compound	static permittivity (experimental)
Pb(Sn0.56Ti0.44)O3 (ceramic, perovskite, low-density ceramic near morphotropic phase boundary)	1200
Si (at 35 GHz, resistivity 10 ohm m to 1 kohm m)	11.6
SiO2 (quartz)	4.34
Ba4.5Nd8BiTi18O54 (ceramic, near 3 GHz)	97
Al2O3 (α)	10.1
CaCO3 (calcite, logging-tool table value, heading misprinted as farads/m)	7.5
SrSO4 (celestite, at 1 MHz)	11.5
BaTiO3 (ceramic, 1.0 wt% Ho additive, at 1 kHz, lower sintered density, 300 K)	545
PbSO4 (anglesite, principal axis 1)	27.5
Al2O3 (ceramic, alumina porcelain, at 10 MHz, 298 K)	8.95
Si3N4 (ceramic, at 1 MHz, commercial substrate, likely contains sintering aids)	9
KNO3 (orthorhombic, along c, 298 K)	5
KB5O8(H2O)4 (orthorhombic, eps11, constant strain, along X)	5.5
BaTiO3 (tetragonal, clamped, along c, 293 K)	60
TeO2 (ceramic, microwave, 20% porosity)	19.3
Be3Al2Si6O18 (P6/mcc, beryl, along c)	5.51
LiH (lithium-7 isotope, 298 K)	12.9
Ca0.975Zn0.025La4Ti5O17 (ceramic, at 6.7 GHz)	57
BaSO4 (barite, along principal axis 3)	8.2
BaTiO3 (tetragonal, unclamped, along c)	170
Ca0.15Sr0.425Ba0.425Nb2O6 (ceramic)	933
K0.44Bi0.44Ba0.12TiO3 (ceramic, tetragonal, at 10 kHz, lossy, tan delta 0.301, 298 K)	529
Al2O3 (ceramic, 99.5% alumina, at 1 GHz, 773 K)	10.4
Bi1.5ZnNb1.5O7 (ceramic, cubic pyrochlore, 97% dense, radio to microwave frequency)	150
CaMg(CO3)2 (R-3, dolomite, in the basal plane, 298 K)	8
GaPO4 (low-temperature form, point group 32, clamped, along a, 298 K)	5.8
Pb0.4Ca0.6Zr0.4Fe0.3Nb0.3O3 (ceramic, microwave frequency)	85
SiO2 (amorphous, film, low frequency, gate oxide)	3.9
AgBr	10.64
LiGaO2 (constant stress (free), along a, 298 K)	7
Rb2CO3 (at 0.167 MHz, 292 K)	6.7
ZnCO3 (at 10 GHz, along c, 298 K)	9.4